By experiment, one obtains for PtS (cooperite, 298.15 K) a standard entropy of 13 cal/(mol K).
Measurements on MgAl2O4 (Fd-3m, spinel, 298 K) yield a standard entropy of 19 cal/(mol K).
Measurements on MgSiO3 (298 K) yield a standard entropy of 16 cal/(mol K).
By experiment, one obtains for HfO2 (hafnia, 298.15 K) a standard entropy of 14 cal/(mol K).